Experimental results

| formula | superconducting temperature [K], measured |
|---|---|
| Sc2Fe3Si5 | 4.6 |
| LuBa2Cu3O7 (film, nominally fully oxygenated (O7-δ), 300 nm film on LaAlO3, transition width 1.0 K) | 87 |
| Tl2Ba2CaCu2O8 (Tl-2212) | 114 |
| Pb2Au (I4/mcm, C16) | 3.15 |
| Sn (zero magnetic field) | 3.74 |
| Ti0.8062Mo0.1938 (Im-3m, polycrystal, β, quenched from 1300 °C) | 3.98 |
| Nb3Os (Pm-3n, A15) | 1 |
| AlNb3 (Pm-3n, A15) | 17.5 |
| MoRu (P42/mnm, D8b) | 6.9 |
| YGe2 (ThSi2 type) | 3.8 |
| Cu0.5C0.5Ba2Ca2Cu3O9 (polycrystal) | 67 |
| Al2La | 3.23 |